[experimental] La2NiO4 (K2NiF4 type, canted, two-dimensional): magnetic order = antiferromagnetic
[experimental] Gd0.333Sr0.667FeO3 (perovskite): magnetic order = antiferromagnetic
[experimental] Ni(Cr0.60Fe0.40)2O4 (Fd-3m, polycrystal, cubic spinel): magnetic order = ferrimagnetic
[experimental] Fe0.9Cu0.1 (polycrystal, bcc, nanocrystalline, mechanically alloyed metastable solid solution): magnetic order = ferromagnetic
[experimental] HoMnO3 (P63cm, hexagonal, non-collinear triangular): magnetic order = antiferromagnetic
[experimental] EuS0.988Cl0.012 (Fm-3m, rock-salt): magnetic order = ferromagnetic
[experimental] Pr1.92Ce0.08CuO4 (as-grown): magnetic order = antiferromagnetic
[experimental] Rb2Co0.7Mg0.3F4: magnetic order = antiferromagnetic
[experimental] EuAl2: magnetic order = antiferromagnetic
[experimental] Cs3C60 (fcc): magnetic order = antiferromagnetic
[experimental] Gd2Mo2O7 (Fd-3m, pyrochlore): magnetic order = ferromagnetic
[experimental] NdB6 (A-type collinear): magnetic order = antiferromagnetic